Laboratory data

## KBr (dominant loss peak, often interpreted as volume plasmon)
Measured results
bulk plasmon energy: 13 eV

## Pb
Measured results
bulk plasmon energy: 13 eV

## Si (amorphous)
Measured results
bulk plasmon energy: 16 eV

## Ge (amorphous)
Measured results
bulk plasmon energy: 16 eV